composition	Néel temperature (lab-measured) [K]
La2ZnIrO6 (double perovskite, weak ferromagnetic insulator)	7.5
MnO (NaCl type)	120
MnBr2(H2O)4 (approximate)	2.15
(FeCl)LaNb2O7	78